## Mn (Fm-3m, γ (A1), stabilized with Cu)
Experimental results
Néel temperature: 450 K

## MnTiO3 (R-3, ilmenite)
Experimental results
Néel temperature: 63 K

## UPd2Ge2 (I4/mmm, ThCr2Si2 type)
Experimental results
Néel temperature: 140 K

## Fe2O3 (α, rhombohedral)
Experimental results
Néel temperature: 948 K

## Fe0.68Rh1.32O3
Experimental results
Néel temperature: 290 K

## La2CoO4 (Cmce, orthorhombic)
Experimental results
Néel temperature: 275 K

## Nd (double hexagonal, ordering of hexagonal sites; cubic sites order lower)
Experimental results
Néel temperature: 19 K

## Pb2NiWO6 (perovskite)
Experimental results
Néel temperature: 56 K

## Mn4FeSi3
Experimental results
Néel temperature: 99 K

## EuFe2As2 (I4/mmm, ThCr2Si2 type, ordering of Eu2+ moments, for Eu)
Experimental results
Néel temperature: 19 K

## ErCu2Si2 (I4/mmm, ThCr2Si2 type)
Experimental results
Néel temperature: 2 K

## DyBa2Cu3O7 (Dy sublattice ordering, for Dy)
Experimental results
Néel temperature: 0.91 K

## LaMnO3 (small Mn4+ content, up to about 5%)
Experimental results
Néel temperature: 150 K

## HoCrO3 (perovskite)
Experimental results
Néel temperature: 141 K

## Er2O2Bi (polycrystal)
Experimental results
Néel temperature: 3 K

## Nd0.5Sr0.5MnO3 (first-order transition from ferromagnetic metal to CE-type antiferromagnetic insulator on cooling)
Experimental results
Néel temperature: 160 K

## YFe2O4 (polycrystal, stoichiometric, first-order transition to three-dimensional spin order)
Experimental results
Néel temperature: 234 K

## CoSO4 (α, CrVO4 type)
Experimental results
Néel temperature: 16 K

## MnTe (hexagonal layered magnetic-ion lattice)
Experimental results
Néel temperature: 307 K

## Tb (onset of helical order)
Experimental results
Néel temperature: 230 K

## K2MnF4
Experimental results
Néel temperature: 44 K

## TbFeO3 (perovskite, rare-earth sublattice ordering, not Fe)
Experimental results
Néel temperature: 3.1 K

## TmCu2Si2
Experimental results
Néel temperature: 2.8 K

## YBa2Cu3O6 (approximate, ordering of planar Cu(2) sites)
Experimental results
Néel temperature: 400 K